Reported measurements

Measurements on Bi2Sr2CaCu2O8 (film, Bi-2212, ultrathin film, 3 half-unit-cells thick, on Bi-2201 buffer) yield a superconducting temperature of 60 K. Measurements on EuBa2Cu3O7 (ceramic, oxygen content 7-x, x not stated; zero field) yield a superconducting temperature of 94 K. By experiment, one obtains for Hf0.025Re0.975 (P63/mmc, A3) a superconducting temperature of 7.3 K. Measurements on La1.84Y0.04Sr0.12CuO4 (low-temperature tetragonal (LTT)) yield a superconducting temperature of 18 K. Measurements on NbN (Fm-3m, sodium chloride structure) yield a superconducting temperature of 14 K. Measurements on V3Si (residual resistivity ratio 5) yield a superconducting temperature of 16 K. Measurements on W3P (DO_e) yield a superconducting temperature of 2.3 K. Measurements on MgB2 (film, MBE film, approximate, grain size about 40 nm) yield a superconducting temperature of 36 K. Measurements on Bi2Sr2CaCu2O8 (Bi 2-1-2-2) yield a superconducting temperature of 85 K. By experiment, one obtains for Sr2CuO2F2.6 (fluorine content estimated) a superconducting temperature of 46 K. By experiment, one obtains for YBa2Cu3O7 (film, oxygen slightly deficient (O7-x), x not stated; c-axis film on SrTiO3) a superconducting temperature of 91 K. By experiment, one obtains for Mo2C a superconducting temperature of 2.4 K. By experiment, one obtains for HgBa2Ca2Cu3O8 (Hg-1223, optimally doped, oxygen excess delta) a superconducting temperature of 134 K. By experiment, one obtains for (Tl0.5Pb0.5)Sr2CaCu2O7 (1212) a superconducting temperature of 85 K. Measurements on UBe13 (in 75 kOe magnetic field) yield a superconducting temperature of 0.22 K. By experiment, one obtains for Ta0.50Ti0.50 (bcc) a superconducting temperature of 8.8 K. By experiment, one obtains for Mo3Pt a superconducting temperature of 4.6 K. Measurements on Yb1.2Mo6S8 (R-3, Chevrel, approximate) yield a superconducting temperature of 8.7 K. Measurements on Eu1.85Ce0.15CuO4 (I4/mmm, T', onset, slightly oxygen deficient (O4-y)) yield a superconducting temperature of 13 K. Measurements on Ba2Ca3Cu4O8CO3 (film, zero resistance, PLD film) yield a superconducting temperature of 75 K. By experiment, one obtains for LaBa2Cu3O6.6 (onset) a superconducting temperature of 77 K. By experiment, one obtains for RhBi2 a superconducting temperature of 2.2 K. Measurements on KC8 (first-stage graphite intercalation compound) yield a superconducting temperature of 0.15 K. Measurements on LaO0.9F0.2FeAs yield a superconducting temperature of 28 K. By experiment, one obtains for PdTe2 (P-3m1, CdI2 type, approximate value) a superconducting temperature of 1.8 K. By experiment, one obtains for Rb3C60 a superconducting temperature of 31 K. Measurements on (La0.925Sr0.075)2CuO4 yield a superconducting temperature of 37 K. Measurements on Tl0.30WO3 (hexagonal) yield a superconducting temperature of 2.1 K. Measurements on CaPb3 (Pm-3m, L1_2) yield a superconducting temperature of 0.65 K. Measurements on W40C40Ga20 (amorphous, film, focused-ion-beam-induced deposit) yield a superconducting temperature of 5.2 K. By experiment, one obtains for YBa2Cu3O7 (ceramic, orthorhombic, onset of transition; oxygen-deficient O(7-x), x not stated; microwave synthesised) a superconducting temperature of 96 K. By experiment, one obtains for Bi0.5NiSb0.5 (P63/mmc, B8_1 (NiAs type)) a superconducting temperature of 2 K.